Experimental results

compound	elastic constant C12 (experimental) [GPa]
UPt3 (P63/mmc, hexagonal, 300 K)	142.1
CuCl	36.3
VN (film, cubic, epitaxial single-crystal film on MgO(001))	135
KCl (adiabatic, 298 K)	7.04
KCl (extrapolated to 0 K, 0 K)	5.4
InSb (F-43m, cubic ZnS structure)	36.5
Sn (I41/amd, β-Sn (white), 300 K)	59.4
Be (P63/mmc, hcp, 298 K)	25.9
Ni (298 K)	160
CsBr (adiabatic, 300 K)	8.41
K2SO4 (orthorhombic, 293 K)	19.99
NaCl (Fm-3m, NaCl type)	12.7
V3Ge (Pm-3n, A15, 77 K)	113.3
Al2O3 (R-3c, corundum, 298 K)	165.4
Mg (P63/mmc, hcp, 298 K)	26
H2O (ice, hexagonal, 257 K)	6.5
Mg3Al2Si3O12 (Ia-3d, pyrope, garnet, 298 K)	111.1
CsBr (300 K)	8.076
Nb	125.6
Fe0.92O (wüstite, 298 K)	149.3
Ti0.720Nb0.201Ta0.046Zr0.033 (Im-3m, β (bcc), composition converted from wt%)	102.4
MgF2	88
ZnSe (cubic)	53.4
Cu (fcc)	124.9
NH4Al(SO4)2(H2O)12 (298 K)	10.8
Cu (adiabatic, 0 K)	124.9
GaAs (F-43m, zincblende, recommended value, 77 K)	56.6
Al2O3 (sapphire)	163
SiC (F-43m, 3C)	142
Mg (P63/mmc, hcp)	26.1
AlN (hexagonal, extracted by fitting measured SAW data)	140
Ca5(PO4)3F (fluoroapatite)	48.8